- ErRh4B4 (body-centred tetragonal, approximate): Néel temperature (measured) 0.65 K
- NdBa2Cu3O6.1 (Cu sublattice ordering): Néel temperature (measured) 385 K
- CoCl2: Néel temperature (measured) 24.9 K